composition, source, static permittivity
"SiO2 (amorphous, film, PECVD film)", measured, 5
"Sm0.5Li0.25Na0.25TiO3 (ceramic, microwave frequency)", measured, 90
"ZnO (wurtzite, clamped, in the basal plane)", measured, 8.2
"Pb0.91La0.09(Zr0.65Ti0.35)0.9775O3 (film, perovskite, 0.1-100 kHz, 0.45 um fine-grained sol-gel film on platinised Si, 298 K)", measured, 120
"Sm2BaCu0.5Zn0.5O5 (Pnma, ceramic, microwave frequency)", measured, 18
"Ba0.95Ce0.05Ti0.9875O3 (Pm-3m, ceramic, cubic perovskite, at 1 kHz, conventionally sintered, just above Curie temperature, 298 K)", measured, 7700
Al2O3 (at 60 Hz), measured, 8.5
"Al2O3 (amorphous, film, anodic oxide on Al)", measured, 9
GdScO3 (along a), measured, 23
SiO2 (α-quartz), measured, 4.2
"ZrV2O7 (ceramic, above 10 MHz, excluding ionic relaxation and grain-boundary polarisation, 298 K)", measured, 16
PbTiO3 (film), measured, 150
"Ca1.4Pb0.6Nb0.5Ta1.5O7 (ceramic, trigonal lead pyroniobate type, microwave frequency, corrected for porosity)", measured, 39
"AlO(OH) (diaspore, at radio frequencies, along b)", measured, 8.4
"ThO2 (at 0.3 MHz, 298 K)", measured, 19
"CaSO4(H2O)2 (tensor component 11, 298 K)", measured, 5.1
Ba2NaNb5O15 (along a), measured, 235
"LiNbO3 (eps22, unclamped, congruent, in the basal plane, 298 K)", measured, 87
PbSe (298 K), measured, 210
SrHfO3 (approximate value), measured, 19
"Y3Al5O12 (garnet, at 20.2 GHz, 289 K)", measured, 11
"Ba0.7Sr0.3TiO3 (P4mm, ceramic, tetragonal, at 1 kHz, submicron grains, 298 K)", measured, 1550
"LiYbW2O8 (ceramic, at microwave frequency)", measured, 20
"Ca0.61Nd0.26TiO3 (ceramic, at 7 GHz)", measured, 98
"K0.47Na0.47Li0.06NbO3 (ceramic, at 10 kHz, sintered ceramic)", measured, 530
"Ba3ZnNb2O9 (ceramic, microwave frequency)", measured, 40
Pb0.92La0.08(Zr0.65Ti0.35)0.98O3 (ceramic), measured, 4000
"Mg2Al4Si5O18 (ceramic, cordierite, at 9.375 GHz, 97% dense, 573 K)", measured, 4.4
"C (Fd-3m, diamond)", measured, 5.5
"Mg2Al4Si5O18 (ceramic, indialite/cordierite, microwave frequency, mixed polymorphs, glass ceramic crystallised at 1300 C for 20 h)", measured, 4.7
"Al2O3 (ceramic, at 8500 MHz, 99.5% alumina commercial ceramic, density 3.86, 298 K)", measured, 9.4
"CuNb2O6 (ceramic, at microwave frequencies)", measured, 17